As measured, Cs2MnF4 (powder, β) is found to have a unit cell of a = 4.31 Å, c = 14.63 Å. As measured, Mn2Sn (P63/mmc, filled NiAs (B8) type, Sn-saturated at 450 C, off-stoichiometric) is found to have a unit cell of a = 4.351 Å, c = 5.497 Å. As measured, CrB2 (P6/mmm, AlB2 type) is found to have a unit cell of c = 3.066 Å. Pb(Mn0.0667Nb0.1333Zr0.416Ti0.384)O3 (film, perovskite, tetragonal cell assumed, near morphotropic boundary, on SrRuO3/Pt/Ti/SiO2/Si) was studied experimentally, and its unit cell equals a = 4.104 Å, c = 4.066 Å. As measured, Ni3Ti (η (hexagonal)) is found to have a unit cell of a = 5.109 Å, c = 8.299 Å. FeO(OH) (goethite (α)) was studied experimentally, and its unit cell equals a = 4.587 Å, b = 9.937 Å, c = 3.015 Å. Gd0.5Sr0.5CoO3 (powder) was studied experimentally, and its unit cell equals a = 5.375 Å, b = 7.56 Å, c = 5.372 Å. Fe0.88Co0.12Si2 (OsSi2 type, 298 K) was studied experimentally, and its unit cell equals a = 9.918 Å, b = 7.798 Å, c = 7.84 Å. As measured, Fe2Lu (Fd-3m, C15 Cu2Mg type) is found to have a unit cell of a = 7.222 Å. Ag2In2GeS6 (monoclinic) was studied experimentally, and its unit cell equals c = 12.212 Å. As measured, CuDy3SnSe7 (hexagonal) is found to have a unit cell of a = 10.136 Å, c = 6.381 Å. CsLuP2O7 was studied experimentally, and its unit cell equals a = 7.844 Å, b = 10.694 Å, c = 8.658 Å. As measured, Pr2SiO4Te (α, orthorhombic) is found to have a unit cell of a = 6.337 Å, b = 7.244 Å, c = 11.251 Å. Sc2S3 (oF80) was studied experimentally, and its unit cell equals a = 10.41 Å, b = 7.39 Å, c = 22.05 Å. As measured, Rb3P11 (Fm-3m, plastic, cF56, 293 K) is found to have a unit cell of a = 11.592 Å. As measured, Cs0.975K0.025Cl (Fm-3m, NaCl type, 843 K) is found to have a unit cell of a = 7.075 Å. Zn3In2S6 (hexagonal) was studied experimentally, and its unit cell equals a = 3.87 Å. As measured, BaPt(OH)6(H2O) (monoclinic) is found to have a unit cell of a = 6.284 Å, b = 6.246 Å, c = 8.574 Å. As measured, Nb0.76Sn0.24 (Pm-3n, A15) is found to have a unit cell of a = 5.288 Å. CuFe2S3 (cubanite, orthorhombic) was studied experimentally, and its unit cell equals a = 6.46 Å, b = 11.117 Å, c = 6.233 Å. V2(PO4)3 (powder, NASICON) was studied experimentally, and its unit cell equals a = 8.52 Å, c = 22.02 Å. Tb2NiB10 (298 K) was studied experimentally, and its unit cell equals a = 5.556 Å, b = 11.109 Å, c = 4.15 Å. As measured, Mo2C (close-packed hexagonal) is found to have a unit cell of a = 3 Å, c = 4.72 Å. As measured, Pb7Sb8S19 (heteromorphite, monoclinic) is found to have a unit cell of c = 21.285 Å. KAl3Si3O10(OH)2 (muscovite 3T) was studied experimentally, and its unit cell equals a = 5.203 Å, c = 29.988 Å. As measured, Pd2B (orthorhombic) is found to have a unit cell of a = 4.692 Å, b = 5.127 Å, c = 3.11 Å. As measured, Ca2MnO3.85F0.15 (I4/mmm, K2NiF4 type) is found to have a unit cell of a = 3.694 Å, c = 12.03 Å. As measured, Er2Fe3Si5 (P4/mnc, Sc2Fe3Si5 type) is found to have a unit cell of a = 10.385 Å, c = 5.425 Å. As measured, Cd2InSbO6 (rhombohedral Mg3TeO6 type) is found to have a unit cell of a = 9.128 Å, c = 10.977 Å. As measured, Sr2FeMoO6 (tetragonal) is found to have a unit cell of a = 5.57 Å, c = 7.91 Å. FeGa3 (tP16) was studied experimentally, and its unit cell equals a = 6.263 Å, c = 6.556 Å. As measured, Fe5(SO4)6(OH)2(H2O)20 (powder, copiapite) is found to have a unit cell of a = 7.386 Å, b = 18.592 Å, c = 7.354 Å.